{"formula": "MgSiO3 (enstatite, 298 K)", "source": "measured", "elastic constant C11 [GPa]": 225}
{"formula": "KCl (295 K)", "source": "measured", "elastic constant C11 [GPa]": 40.8}
{"formula": "Mg0.44Fe0.56O (magnesiowüstite)", "source": "measured", "elastic constant C11 [GPa]": 244}
{"formula": "CoO (295 K)", "source": "measured", "elastic constant C11 [GPa]": 262}
{"formula": "Li2O", "source": "measured", "elastic constant C11 [GPa]": 216}
{"formula": "Ca5(PO4)3F (fluorapatite, natural crystal, 298 K)", "source": "measured", "elastic constant C11 [GPa]": 143.4}
{"formula": "SrTiO3 (cubic)", "source": "measured", "elastic constant C11 [GPa]": 316}
{"formula": "ZnS (F-43m, zincblende)", "source": "measured", "elastic constant C11 [GPa]": 101}